Experimental results

When CdTe (n-type, In- or Ga-doped, approximate, Hall, 298 K) is measured, the electron mobility is 800 cm²/(V s).

Researchers measured HgGa2Se4 (I-4, defect chalcopyrite, 298 K) and found that its electron mobility is 400 cm²/(V s).

Researchers measured In2O3 (film, 8.1e+20 carriers per cm³, doped with 5 wt% SnO2, degenerate n-type, 300 nm film) and found that its electron mobility is 37 cm²/(V s).

Researchers measured InAs (298 K) and found that its electron mobility is 40000 cm²/(V s).

Researchers measured Bi2Te3 (2e+19 carriers per cm³, n-type, heavily iodine-doped, in the basal plane, Hall, 77 K) and found that its electron mobility is 4600 cm²/(V s).

When In2O3 (film, 1.6e+18 carriers per cm³, body-centred cubic, Zn-doped, 2 at.% Zn/In in solution, Hall) is measured, the electron mobility is 0.98 cm²/(V s).

Researchers measured InSb (F-43m, cubic ZnS, light-mass electrons, 300 K) and found that its electron mobility is 78000 cm²/(V s).

Researchers measured NaCl (84 K) and found that its electron mobility is 250 cm²/(V s).

When ZnO (film, 1e+17 carriers per cm³, n-type, as-deposited by pulsed laser deposition, in the basal plane, Hall, 300 K) is measured, the electron mobility is 16 cm²/(V s).

Researchers measured InAs (film, heavily Si-doped thin film, sheet density 3.29e13 cm-2, Hall, 295 K) and found that its electron mobility is 3100 cm²/(V s).

When GaAs (1.5e+15 carriers per cm³, n-type, undoped, grown by liquid epitaxy, 300 K) is measured, the electron mobility is 5900 cm²/(V s).

When InSb (pulled from zone-refined material, est. impurities 2e14 cm-3, 77 K) is measured, the electron mobility is 500000 cm²/(V s).

Researchers measured InN (F-43m, film, 2.2e+19 carriers per cm³, zincblende, optical mobility from plasmon broadening, using calculated effective mass) and found that its electron mobility is 720 cm²/(V s).

Researchers measured CdS and found that its electron mobility is 500 cm²/(V s).

When InSb (highest reported, donor concentration 8e12 cm-3, 77 K) is measured, the electron mobility is 1100000 cm²/(V s).

When CdS0.46Te0.54 (film, n-type, co-sputtered, Hall) is measured, the electron mobility is 2.8 cm²/(V s).

When InP (F-43m, zincblende, 300 K) is measured, the electron mobility is 5900 cm²/(V s).

When GaAs (film, undoped n-type epitaxial layer, AsH3 vapour-phase growth, highest value, 300 K) is measured, the electron mobility is 7900 cm²/(V s).

When ZnS (α, peak value, 185 K) is measured, the electron mobility is 300 cm²/(V s).

When Bi2Te2Se (1e+18 carriers per cm³, n-type, Hall, 298 K) is measured, the electron mobility is 330 cm²/(V s).

When Si (n-type, 1.5 ohm cm, 300 K) is measured, the electron mobility is 1500 cm²/(V s).

Researchers measured In2O3 (film, 7.4e+20 carriers per cm³, Sn-doped, Sn/In 0.023) and found that its electron mobility is 16 cm²/(V s).

When InAs is measured, the electron mobility is 44000 cm²/(V s).

When AlAs (highest experimental value, Hall, 300 K) is measured, the electron mobility is 280 cm²/(V s).